Values from experiment

formula	heat of fusion (experimental) [kJ/mol]
Ni	15.86
Ca3(PO4)2	167.4